Measured properties

## Al4SiO8 (mullite, 298 K)
Measured results
elastic constant C13: 96.22 GPa

## Co (hexagonal, 293 K)
Measured results
elastic constant C13: 103 GPa

## Hg2Cl2 (calomel, 293 K)
Measured results
elastic constant C13: 15.6 GPa

## Al2O3 (R-3c, α, 600 K)
Measured results
elastic constant C13: 109.32 GPa